Q: What thermal conductivity has been measured for Y3Ga5O12 (Ia-3d, garnet, undoped, 298 K)?
A: 9 W/(m K).

Q: What thermal conductivity has been measured for Nb (Im-3m, bcc, 1800 K)?
A: 76.4 W/(m K).

Task: give the experimental result for Pr (hexagonal, 293 K).
Answer: thermal conductivity 13 W/(m K)

Q: What thermal conductivity has been measured for Ge52Te48 (bulk)?
A: 2.7 W/(m K).